Measurements on HfV2H2.1 (Fd-3m, C15, for H, 160 to 400 K) yield an activation energy of diffusion of 190 meV.